Experimental results

## Zr2.86(N0.88O0.12)4 (I-43d, polycrystal, cubic, Th3P4 type, third-order Birch-Murnaghan fit to 45 GPa, 298 K)
Experimental results
pressure derivative of the bulk modulus: 4.4

## CaF2 (fluorite, isothermal, 273.15 K)
Experimental results
pressure derivative of the bulk modulus: 5.832

## KBr (Fm-3m, NaCl structure, adiabatic, dB_S/dP, 298 K)
Experimental results
pressure derivative of the bulk modulus: 5.38

## SnS (α)
Experimental results
pressure derivative of the bulk modulus: 5.5

## TiO2 (P42/mnm, rutile)
Experimental results
pressure derivative of the bulk modulus: 6.97

## KF (Fm-3m, NaCl structure, isothermal, dB_T/dP, 298 K)
Experimental results
pressure derivative of the bulk modulus: 5.38

## C (graphite, isothermal, 298 K)
Experimental results
pressure derivative of the bulk modulus: 12

## Mg2SiO4 (wadsleyite (β), 298 K)
Experimental results
pressure derivative of the bulk modulus: 4.3

## Al2O3 (ceramic, isothermal, reduced from shock compression)
Experimental results
pressure derivative of the bulk modulus: 3.94

## Mo3Al2C (P4132, polycrystal, β-Mn type, Birch equation of state fit, 298 K)
Experimental results
pressure derivative of the bulk modulus: 2.3

## Fe3O4 (Fd-3m, powder, magnetite, isothermal, third-order Birch-Murnaghan)
Experimental results
pressure derivative of the bulk modulus: 4.5

## ZrC (isothermal, 298 K)
Experimental results
pressure derivative of the bulk modulus: 8

## RbI (B1, low-pressure phase)
Experimental results
pressure derivative of the bulk modulus: 4.8

## MgO (Fm-3m, rock salt, isothermal, from single-crystal elastic constants, 298 K)
Experimental results
pressure derivative of the bulk modulus: 4.18

## Mg2SiO4 (Fd-3m, spinel (γ))
Experimental results
pressure derivative of the bulk modulus: 4.3

## YSb
Experimental results
pressure derivative of the bulk modulus: 6.2